Experimental results

Al6Si2O13 (mullite, 1273 K) | experimental | thermal conductivity 2.2 W/(m K)
Mo2B5 (293 K) | experimental | thermal conductivity 27 W/(m K)
V (298 K) | experimental | thermal conductivity 32 W/(m K)
Mn (298 K) | experimental | thermal conductivity 7.8 W/(m K)
Cu0.902Ni0.098 | experimental | thermal conductivity 59 W/(m K)
SiO2 (amorphous, fused silica, 83 K) | experimental | thermal conductivity 0.67 W/(m K)
Sb (bulk) | experimental | thermal conductivity 24 W/(m K)
Al2O3 (ceramic, 99.5% pure alumina, 298 K) | experimental | thermal conductivity 34 W/(m K)